URh2Ge2 has no bandgap: it is a metal.

Rhodium diselenide exhibits a bandgap of 0.6 eV.

Ce7Rh3 is a metal, with no bandgap.

It takes 2.2 eV to lift an electron across the bandgap of zinc rhodate.

For CeRhSn, the bandgap is zero.

For lanthanum rhodate, $E_g$ = 1.6 eV.